Na7Am6F31 (R-3, Na7Zr6F31 type, rhombohedral, hexagonal axes, along a) | measured | unit cell a = 14.48 Å
CsNiCl3 (P63/mmc, smaller two-molecule cell) | measured | unit cell a = 7.18 Å, c = 5.93 Å
NH2NO2 (monoclinic, A2/a setting) | measured | unit cell a = 6.65 Å, b = 4.79 Å, c = 7.86 Å
Al2SiO5 (sillimanite) | measured | unit cell a = 7.486 Å, b = 7.675 Å, c = 5.772 Å
Li2MnTiO4 (Fm-3m, disordered NaCl type) | measured | unit cell a = 4.216 Å
MoS2 | measured | unit cell a = 3.161 Å, c = 12.299 Å
Ni(NO3)2(H2O)6 (triclinic) | measured | unit cell c = 7.65 Å
Be17Ru3 (1/1 approximant, Tsai-type) | measured | unit cell a = 11.337 Å
Dy0.8Er0.2Al2 | measured | unit cell a = 7.83 Å
H2O (hexagonal ice) | measured | unit cell a = 4.53 Å, c = 7.41 Å
Ti3Pd (Pm-3n, A15) | measured | unit cell a = 5.055 Å
(UO3)4(H2O)9 (schoepite) | measured | unit cell a = 14.43 Å, b = 16.92 Å, c = 14.78 Å